Experimental results

In the laboratory, NaPO3 (heat-treated sample, mean over the temperature range, 290 to 317 K) shows a heat capacity of 92.5 J/(mol K).

According to lab measurements, Pt (mean over 0-100 C, 273 to 373 K) has a heat capacity of 26.22 J/(mol K).

In the laboratory, Al (polycrystal, EC-0 conductor grade, annealed) shows a heat capacity of 24 J/(mol K).

In the laboratory, Cr (273 K) shows a heat capacity of 22.77 J/(mol K).

According to lab measurements, Pt (99.99+% pure, 300 K) has a heat capacity of 25.4 J/(mol K).

According to lab measurements, Na2CO3 has a heat capacity of 121 J/(mol K).

According to lab measurements, Ga (293 K) has a heat capacity of 25.9 J/(mol K).

In the laboratory, Fe (mean over 0 to 100 C, 273 to 373 K) shows a heat capacity of 26.2 J/(mol K).

According to lab measurements, SiO2 (quartz) has a heat capacity of 42.6 J/(mol K).

According to lab measurements, Na4V2O7 (295.94 K) has a heat capacity of 269.2 J/(mol K).

In the laboratory, Cu0.9555Sn0.0445 (polycrystal, 8 wt% Sn) shows a heat capacity of 25 J/(mol K).

According to lab measurements, Si (Fd-3m, diamond, labelled as cV, 300 K) has a heat capacity of 19.9 J/(mol K).

In the laboratory, PbO shows a heat capacity of 47.52 J/(mol K).

According to lab measurements, AlN (99.999% pure, 300 K) has a heat capacity of 29.08 J/(mol K).

In the laboratory, Al2O3 (273 K) shows a heat capacity of 73.5 J/(mol K).

According to lab measurements, AgCl (rocksalt) has a heat capacity of 50.8 J/(mol K).